Reported measurements

Al2O3 (ruby, Cr-doped (ruby), in the basal plane, 300 K) by measurement -> linear thermal expansion coefficient 4.8 10⁻⁶/K
Sc (along c, 300 K) by measurement -> linear thermal expansion coefficient 15.1 10⁻⁶/K
(La0.8Sr0.2)1.05FeO3 (ceramic, perovskite, oxygen-deficient (3-delta), 298 to 1273 K) by measurement -> linear thermal expansion coefficient 11.32 10⁻⁶/K
Sc (in the basal plane, 300 K) by measurement -> linear thermal expansion coefficient 7.61 10⁻⁶/K
Ga0.8N0.8Mn3.2 (polycrystal, antiperovskite, negative expansion at magnetic transition, 294 to 339 K) by measurement -> linear thermal expansion coefficient -51 10⁻⁶/K
BN (ceramic, perpendicular to hot-pressing direction, 273 to 1273 K) by measurement -> linear thermal expansion coefficient 2.7 10⁻⁶/K
MgO (mean, 293 to 973 K) by measurement -> linear thermal expansion coefficient 13.5 10⁻⁶/K
ZrV1.2P0.8O7 (Pa-3, ceramic, cubic, mean, below end of transition, 300 to 390 K) by measurement -> linear thermal expansion coefficient 4.37 10⁻⁶/K
W (annealed rod) by measurement -> linear thermal expansion coefficient 4.45 10⁻⁶/K
ZnS (Raytheon standard grade, 473 K) by measurement -> linear thermal expansion coefficient 7.7 10⁻⁶/K
ZrC (Fm-3m, ceramic, NaCl type, 293 to 1273 K) by measurement -> linear thermal expansion coefficient 6.74 10⁻⁶/K
Al (conductor material) by measurement -> linear thermal expansion coefficient 24 10⁻⁶/K
La0.7Sr0.3MnO3 (ceramic, cubic, porous sintered body, 1173 K) by measurement -> linear thermal expansion coefficient 13.74 10⁻⁶/K
SiC (ceramic, α, hexagonal, 293 to 1273 K) by measurement -> linear thermal expansion coefficient 4.7 10⁻⁶/K
U (293 to 373 K) by measurement -> linear thermal expansion coefficient 15.34 10⁻⁶/K
Al2O3 (ceramic, 99% Al2O3 ceramic, bulk density 3.90 g/cm3, 298 to 973 K) by measurement -> linear thermal expansion coefficient 8 10⁻⁶/K